{"formula": "Nd6Mn23", "source": "measured", "saturation moment per atom [μB]": 0.331}
{"formula": "Y3Co11B4 (at 14 T, 4.2 K)", "source": "measured", "saturation moment per atom [μB]": 0.263}
{"formula": "Ni0.555Ti0.156Fe2.289O4 (Fd-3m, spinel, 10 K)", "source": "measured", "saturation moment per atom [μB]": 0.3086}
{"formula": "FeV2O4 (spinel)", "source": "measured", "saturation moment per atom [μB]": 0.279}
{"formula": "Ni (cubic)", "source": "measured", "saturation moment per atom [μB]": 0.58}
{"formula": "GdNi2 (cubic Laves)", "source": "measured", "saturation moment per atom [μB]": 2.37}
{"formula": "Sr1.8Eu0.2FeMoO6 (Fm-3m, cubic double perovskite, 23.09% Fe/Mo antisite defects, 100 K)", "source": "measured", "saturation moment per atom [μB]": 0.212}
{"formula": "ErFe2H3.9 (powder, at 120 kOe, 4.2 K)", "source": "measured", "saturation moment per atom [μB]": 0.812}